Values from experiment

## SiO2 (α-quartz, adiabatic, constant field, 298 K)
Measured results
elastic constant C13: 12 GPa

## Mg2SiO4 (forsterite, 298 K)
Measured results
elastic constant C13: 69 GPa

## Ga (orthorhombic, adiabatic, 273 K)
Measured results
elastic constant C13: 28 GPa

## LiNbO3 (trigonal, 298 K)
Measured results
elastic constant C13: 71 GPa

## Zn
Measured results
elastic constant C13: 47 GPa

## Y (hexagonal, 400 K)
Measured results
elastic constant C13: 21 GPa

## CdSe (P63mc, wurtzite, adiabatic, 298 K)
Measured results
elastic constant C13: 39 GPa

## Ho (P63/mmc, hcp, 300 K)
Measured results
elastic constant C13: 22 GPa

## LiNbO3 (trigonal, 3m)
Measured results
elastic constant C13: 75 GPa

## Hf
Measured results
elastic constant C13: 66 GPa

## Hf (P63/mmc, α, hcp, adiabatic, 298 K)
Measured results
elastic constant C13: 66 GPa

## LiNbO3
Measured results
elastic constant C13: 72 GPa